## C (film, diamond, HV0.01, mean value, tool coating)
Experimental results
Vickers hardness: 9000 kgf/mm²

## Ni9Sb2S8 (P4/mmm, tučekite, 20 g load)
Experimental results
Vickers hardness: 718 kgf/mm²

## TiO2 (ceramic, HV0.5, sintered, density 4.0 g/cm3)
Experimental results
Vickers hardness: 880 kgf/mm²

## CuFeS2 (chalcopyrite, natural mineral, mean of reported values)
Experimental results
Vickers hardness: 203 kgf/mm²

## CoSbS (Pmn21, costibite, 15 g load, natural mineral)
Experimental results
Vickers hardness: 781 kgf/mm²

## SiO2 (quartz, mean for loads of 385 g and above, grains in granite, 2 um polish)
Experimental results
Vickers hardness: 1030 kgf/mm²

## Ag (Fm-3m, fcc, annealed)
Experimental results
Vickers hardness: 26 kgf/mm²

## Pt60Ni15P25 (amorphous)
Experimental results
Vickers hardness: 400 kgf/mm²